Laboratory data

According to lab measurements, CuBr (298 K) has a formation enthalpy of -104.3 kJ/mol.

In the laboratory, TiO (cubic, 298 K) shows a formation enthalpy of -518.6 kJ/mol.

In the laboratory, KAlSi3O8 (orthoclase) shows a formation enthalpy of -3959.7 kJ/mol.

According to lab measurements, Ag2WO4 has a formation enthalpy of -965.71 kJ/mol.

According to lab measurements, UO2(NO3)2(H2O)2 (298.15 K) has a formation enthalpy of -1978.7 kJ/mol.

In the laboratory, Sr(N3)2 (298 K) shows a formation enthalpy of 8.8 kJ/mol.

According to lab measurements, ScCl3 (298 K) has a formation enthalpy of -900.2 kJ/mol.

According to lab measurements, WB (I41/amd, α, tetragonal Bg α-MoB-type, 298 K) has a formation enthalpy of -63 kJ/mol.